Experimental results

Task: give the experimental result for Ag (fcc).
Answer: work function 4.3 eV

Q: What work function has been measured for Nb (mean of literature values)?
A: 3.99 eV.

Task: give the experimental result for W (film, vacuum-deposited on glass, relative to aged W polycrystal at 4.54-4.55 eV).
Answer: work function 4.55 eV

Q: What work function has been measured for Pb (film, evaporated, laser-cleaned, at 1 MV/m field, not Schottky-corrected, 298 K)?
A: 3.92 eV.

Q: What work function has been measured for InP (F-43m, 5e+15 carriers per cm³, zincblende, n-type, 300 K)?
A: 4.65 eV.

Q: What work function has been measured for ZnO (film, undoped, ALD film)?
A: 4.6 eV.

Q: What work function has been measured for W ((111) face, hot surface)?
A: 4.49 eV.

Q: What work function has been measured for Zr?
A: 4.33 eV.

Q: What work function has been measured for Re (hcp)?
A: 4.8 eV.

Q: What work function has been measured for ZnO (film, polycrystalline thin film)?
A: 4.71 eV.

Q: What work function has been measured for W (average work function, thermionic cathode)?
A: 4.53 eV.

Task: give the experimental result for Al ((111) face, clean metal).
Answer: work function 4.48 eV

Task: give the experimental result for Ce0.46La0.54B6 (effective work function, activated at 1923 K; bulk composition, surface La-enriched, 1873 K).
Answer: work function 2.94 eV

Task: give the experimental result for Fe.
Answer: work function 4.47 eV

Task: give the experimental result for Fe ((100) face).
Answer: work function 4.6 eV

Task: give the experimental result for W ((431) face, 78 K).
Answer: work function 4.74 eV

Task: give the experimental result for Al ((111) face).
Answer: work function 4.32 eV

Q: What work function has been measured for W (thermionic cathode material)?
A: 4.54 eV.

Q: What work function has been measured for Cd (P63/mmc, hcp)?
A: 4.08 eV.

Q: What work function has been measured for MnB2 (298 K)?
A: 4.13 eV.

Q: What work function has been measured for Ag (film, device electrode film)?
A: 4.6 eV.

Q: What work function has been measured for LaB6 (approximate value)?
A: 2.5 eV.

Task: give the experimental result for W ((100) face, from Richardson plot).
Answer: work function 4.56 eV

Q: What work function has been measured for W ((310) face, cold field emitter)?
A: 4.5 eV.

Q: What work function has been measured for W?
A: 4.6 eV.

Q: What work function has been measured for K?
A: 2.12 eV.

Task: give the experimental result for Mo (polycrystal, bcc).
Answer: work function 4.3 eV

Task: give the experimental result for U.
Answer: work function 3.74 eV

Q: What work function has been measured for Ge?
A: 4.58 eV.

Task: give the experimental result for BaB6 (film, from Richardson plot, thick coating).
Answer: work function 3.5 eV

Task: give the experimental result for Bi2Te3 ((0001) face).
Answer: work function 5.4 eV

Q: What work function has been measured for CeB6 (extrapolated to 0 K from linear high-temperature fit)?
A: 2.59 eV.